formula, source, refractive index
"SiO2 (at 588.997 nm, quartz, absolute index (relative to vacuum), in the basal plane, 1038 K)", measured, 1.5356
"Si (film, at 3000 nm)", measured, 3.42
"CaF2 (at 1000 nm, cubic)", measured, 1.4289
"Fe(ClO4)2(H2O)6 (at 589 nm, in the basal plane)", measured, 1.493
"KAlSiO4 (at 589 nm, kalsilite, approximate value for mineral, in the basal plane)", measured, 1.54
"SiO2 (at 589 nm, quartz, amethyst, along c)", measured, 1.553
"Ni6Fe2(SO4)(OH)16(H2O)7 (at 589 nm, hydrohonessite, along c)", measured, 1.59
"CuGaSe2 (I-42d, chalcopyrite)", measured, 2.8
"Ca4Si7O18(H2O)3 (at 589 nm, centrallasite, single listed index)", measured, 1.548
"SiC (at 656.3 nm, uniaxial polytype, not named, along c)", measured, 2.6696
"PbF2 (film, visible)", measured, 1.74
"NaPrF4 (P-6, hexagonal, along c)", measured, 1.516
"TlCl (Pm-3m, at 450 nm, CsCl type)", measured, 2.38
"Ba0.7Sr0.3TiO3 (film, at 600 nm, sputtered on Al2O3 substrate)", measured, 2.28
I2 (at 398.2 nm), measured, 2.36
"CaAl3(PO4)(SO4)(OH)6 (at 589 nm, woodhouseite, in the basal plane)", measured, 1.636
"LiNb0.19Ta0.81O3 (at 1060 nm, in the basal plane, 293 K)", measured, 2.1517
"NaCa2Al4(CO3)4(OH)8Cl (P4/nmm, at 589 nm, tunisite, in the basal plane)", measured, 1.573
"NaAl8V10O38(H2O)30 (P2/m, at 589 nm, vanalite, least principal value)", measured, 1.71
"H2O (ice, visible light)", measured, 1.308
"LuAlO3 (perovskite, Ce-doped scintillator)", measured, 1.94
"Al2O3 (R-3c, corundum, ruby, red light, in the basal plane)", measured, 1.767
"SiO2 (amorphous, at 546.1 nm, fused silica, relative to air)", measured, 1.4601
ThO2 (at 589 nm), measured, 2.1113
"In2O3 (film, at 600 nm, Sn-doped (ITO))", measured, 1.8
"Fe4(PO4)3(OH)3(H2O)12 (at 589 nm, cacoxenite, Tonopah natural mineral, in the basal plane)", measured, 1.585
"Na2S2O3(H2O)5 (at 589 nm, least principal value, 298 K)", measured, 1.489
"Al2.25Si0.75O4.875 (Pbam, at 589 nm, mullite (3:2), least principal value)", measured, 1.642
"MgF2 (film, average over film preparations)", measured, 1.38
"SiO2 (amorphous, film, at 632.8 nm, PECVD film containing about 3 at.% N)", measured, 1.47
NH4Ga(SO4)2(H2O)12 (at 589 nm), measured, 1.4684
"Mg0.4Fe1.6SiO4 (Pnma, at 589 nm, olivine, greatest principal value)", measured, 1.835